Researchers measured Yb2O3 (5p, for Yb) and found that its core-level binding energy is 23 eV.
When Pt (4f7/2, bulk metal, relative to Fermi level, for Pt) is measured, the core-level binding energy is 71.2 eV.
When Cr (2p3/2, for Cr) is measured, the core-level binding energy is 574 eV.
When La1.8Bi0.2Cu0.5Mn1.5O6 (Pnma, orthorhombic perovskite, O 1s, lattice oxygen, for O) is measured, the core-level binding energy is 528.85 eV.
Researchers measured Au (4d3/2, for Au) and found that its core-level binding energy is 353 eV.
Researchers measured LiNi0.79Co0.1Mn0.1Cr0.01O2 (2p3/2, fitted Ni3+ component, C 1s = 284.6 eV, for Ni) and found that its core-level binding energy is 856 eV.
When Sr (M5 (3d5/2), for Sr) is measured, the core-level binding energy is 133 eV.
Researchers measured Te (4p3/2, from valence band top, for Te) and found that its core-level binding energy is 103.3 eV.
When Ca(OH)2 (film, 2p3/2, component in mixed conversion layer, for Ca) is measured, the core-level binding energy is 346.1 eV.
When GaAs (3d, sputtered surface, for As) is measured, the core-level binding energy is 41 eV.
Researchers measured Ni (2p1/2, for Ni) and found that its core-level binding energy is 870.5 eV.
When Mg (1s, apparently relative to vacuum level, for Mg) is measured, the core-level binding energy is 1306.7 eV.
When Tb (3s, for Tb) is measured, the core-level binding energy is 1968 eV.
When CuI (film, 2p3/2, for Cu) is measured, the core-level binding energy is 932.8 eV.
When ZnSe (film, Zn 2p3/2, relative to valence band maximum, for Zn) is measured, the core-level binding energy is 1020.8 eV.
When Cu2Se (2p3/2, for Cu) is measured, the core-level binding energy is 932.3 eV.
Researchers measured HfO2 (5p1/2, for Hf) and found that its core-level binding energy is 38 eV.
Researchers measured NaF (film, F 1s, component of SEI layer on hard carbon, before sputtering, for F) and found that its core-level binding energy is 684.3 eV.
Researchers measured Bi4Ti3O12 (ceramic, 4f5/2, C 1s reference 284.6 eV, for Bi) and found that its core-level binding energy is 163.8 eV.
Researchers measured Fe (2p3/2, nominal metallic iron position, for Fe) and found that its core-level binding energy is 706.7 eV.
When C (film, diamond, C 1s, CVD-deposited, possible charging, for C) is measured, the core-level binding energy is 284.1 eV.
Researchers measured RbF (2s1/2, for F) and found that its core-level binding energy is 28.8 eV.
When Co (2p1/2, for Co) is measured, the core-level binding energy is 794 eV.
When BN (P63/mmc, hexagonal, 1s, relative to Fermi level, for N) is measured, the core-level binding energy is 398.3 eV.
Researchers measured Na (2s, relative to Fermi level, for Na) and found that its core-level binding energy is 63.6 eV.
Researchers measured Bi3.15Nd0.85Ti3O12 (film, 2p3/2, for Ti) and found that its core-level binding energy is 457.56 eV.
Researchers measured NaCl (2s, for Cl) and found that its core-level binding energy is 270.3 eV.
Researchers measured Bi (5p1/2, for Bi) and found that its core-level binding energy is 118.8 eV.
Researchers measured CuO (1s, C1s at 285.0 eV, for O) and found that its core-level binding energy is 530 eV.
Researchers measured In (3d5/2, for In) and found that its core-level binding energy is 444.2 eV.
When Tl (3d5/2, for Tl) is measured, the core-level binding energy is 2389 eV.
Researchers measured Eu (4d, doublet unresolved, for Eu) and found that its core-level binding energy is 133 eV.